composition	static permittivity (experimental)
CdS (P63mc, wurtzite, in the basal plane)	8.3
KAl2(AlSi3O10)(OH)2 (muscovite, at 1 MHz, 300 K)	5.4
SiC (4H, 300 K)	9.7
BaTiO3 (film, at 1 GHz, approximate, epitaxial composition-spread film on LaAlO3)	400
Ba(Co0.33Y0.005Nb0.665)O3 (ceramic, at microwave frequency)	34
Pb0.4Ca0.6Zr0.4Fe0.3Nb0.3O3 (ceramic, at 4.2 GHz)	84.7
AgGaSe2 (I-42d, in the basal plane, 300 K)	8.94
BaNd0.5Nb0.5O3 (ceramic, microwave frequency)	44
Li0.484Co0.032Fe2.484O4 (ceramic, spinel, at 15 MHz, sintered at 850 C)	13.8
PrTi0.5W0.5O4 (I41/a, ceramic, scheelite, at microwave frequency)	20.2
La6Mg4Ta2W2O24 (ceramic, A-site deficient perovskite, microwave frequency, 95% dense)	25.2
K5Sr22Nb51O152 (tetragonal tungsten bronze, polydomain, at 15 kHz, along c, 295 K)	1300
SiO2 (amorphous, film, interlayer dielectric, thermal oxidation or CVD)	4
MgAl2O4 (Fd-3m, spinel, 298 K)	8.3
PbTiO3 (mechanically clamped (constant strain), along polar axis)	150
PbEr0.5Nb0.5O3 (ceramic, approximate value, antiferroelectric phase, 298 K)	100
Pb0.7Ca0.3TiO3 (film, perovskite, constant stress (free), along polarisation direction)	270
BaTiO3 (along [001])	130
S (typical approximate value)	4
Si	11
PbMg0.2367Nb0.4733Ti0.27Fe0.02O3 (film, at 1 kHz, approximate, (111)-preferred orientation film on Pt/Ti/SiO2/Si, annealed at 650 C, along [111])	1300
AgGaS2 (clamped, along a)	10
La0.5Sr0.5Al0.5Ti0.5O3 (ceramic, microwave frequency, sintered at 1430 C with 0.25 wt% B2O3)	34.5
LiTaO3 (constant strain (clamped), along c, 298 K)	43
BaTiO3 (constant stress, along poling axis)	1700
BaTiO3 (tetragonal, constant stress, engineered domains, domain size 15 um, along [111], 298 K)	2853
K0.49Na0.49Li0.02NbO3 (ceramic, perovskite, textured, F001 98%)	263
NH4H2PO4 (paraelectric, point group -42m, clamped (constant strain), in the basal plane)	58
Ca0.85Nd0.1Mg0.1667Nb0.3333Ti0.5O3 (ceramic, at microwave frequency)	54
S (amorphous, 298 K)	4
RbH2AsO4 (paraelectric, point group -42m, clamped (constant strain), in the basal plane)	39
Pb3NiNb2O9 (cubic, approximate, 298 K)	1600